Experiments find that PbSeO3 (incongruent) has a melting point of 675 °C.